Reported measurements

As measured, LiMgVO4 (spinel type) is found to have a unit cell of a = 8.27 Å.
As measured, La0.67Ba0.22Sr0.11Mn0.8Fe0.2O3 (powder, orthorhombic perovskite, 298 K) is found to have a unit cell of a = 5.484 Å, b = 7.81 Å, c = 5.535 Å.
Al2(PO4)(VO4)(H2O)8 (schoderite, monoclinic, alternative smaller cell) was studied experimentally, and its unit cell equals a = 11.4 Å, b = 15.8 Å, c = 9.2 Å.
NaPd3Sn2 (P6/mmm, CeCo3B2 type) was studied experimentally, and its unit cell equals a = 5.772 Å, c = 4.229 Å.
V(PO4)(H2O)2 was studied experimentally, and its unit cell equals a = 5.311 Å, b = 9.845 Å, c = 8.654 Å.
AgLa3GeS7 (hexagonal, along a) was studied experimentally, and its unit cell equals a = 10.36 Å.
NH4MnF4 (triclinic, 298 K) was studied experimentally, and its unit cell equals a = 7.731 Å, b = 7.752 Å, c = 6.113 Å.
LuC2 (Fm-3m, β, cubic KCN type, high-temperature phase) was studied experimentally, and its unit cell equals a = 5.505 Å.
As measured, UAs (face-centred cubic) is found to have a unit cell of a = 5.779 Å.
Na3AlP3O9N (cubic) was studied experimentally, and its unit cell equals a = 9.274 Å.
La (Im-3m, bcc, high-temperature phase) was studied experimentally, and its unit cell equals a = 4.26 Å.
As measured, MgSiO3 (protoenstatite, 298 K) is found to have a unit cell of a = 9.25 Å, b = 8.74 Å, c = 5.32 Å.
As measured, Pr2(WO4)3 (monoclinic) is found to have a unit cell of a = 11.56 Å, b = 11.64 Å, c = 7.77 Å.
As measured, MgSb2O6 (P42/mnm, byströmite, tapiolite type) is found to have a unit cell of a = 4.68 Å, c = 9.21 Å.
Li3P3O9(H2O)3 (R3) was studied experimentally, and its unit cell equals a = 12.511 Å, c = 5.594 Å.
Ba4Ti2Na(NaMn)Ti(Si2O7)2(SO4)(PO4)O2(O(OH)) (innelite, triclinic, setting with alpha 99, beta 95, gamma 90 deg) was studied experimentally, and its unit cell equals a = 5.38 Å, b = 7.14 Å, c = 14.76 Å.
As measured, GeSe0.825Te0.175 (hexagonal, 649 K) is found to have a unit cell of a = 3.814 Å, c = 15.69 Å.
Co3Ta (β, hexagonal) was studied experimentally, and its unit cell equals a = 9.411 Å, c = 15.5 Å.
WS2 (molybdenite type) was studied experimentally, and its unit cell equals a = 3.154 Å, c = 12.362 Å.
La4(WO4)3O3 (P42/nmc, tetragonal) was studied experimentally, and its unit cell equals a = 10.06 Å, c = 12.63 Å.
As measured, Cs2NbCl6 (Fm-3m, K2PtCl6 type) is found to have a unit cell of a = 10.319 Å.
H2Nb (Fm-3m, CaF2 type) was studied experimentally, and its unit cell equals a = 4.55 Å.
As measured, KIO3 (monoclinic) is found to have a unit cell of a = 8.92 Å, b = 8.92 Å, c = 8.92 Å.
As measured, MnO2 (ramsdellite, Pnam setting) is found to have a unit cell of a = 9.32 Å, c = 2.85 Å.
As measured, Li2Fe2(MoO4)3 is found to have a unit cell of a = 5.11 Å, b = 10.55 Å, c = 17.76 Å.
NaOH (powder, α, 298 K) was studied experimentally, and its unit cell equals a = 3.404 Å, b = 3.401 Å, c = 11.39 Å.
As measured, K2Sn2S5 (monoclinic) is found to have a unit cell of c = 11.539 Å.
Cu2CdGeSe4 (I-42m, α, stannite type) was studied experimentally, and its unit cell equals a = 5.748 Å, c = 11.053 Å.
As measured, Ni2AlBO5 (ludwigite type) is found to have a unit cell of b = 12.011 Å, c = 2.944 Å.
As measured, Ba6Ce2Au4Si42 (Pm-3n, type-I clathrate, 298 K) is found to have a unit cell of a = 10.42 Å.
As measured, ScAsO4 (I41/amd, zircon type) is found to have a unit cell of a = 6.72 Å, c = 6.112 Å.
As measured, CoTi2 (Fe3W3 type) is found to have a unit cell of a = 11.3 Å.